Laboratory data

- Ag (self-diffusion, for Ag): activation energy of diffusion (experimental) 1.9197 eV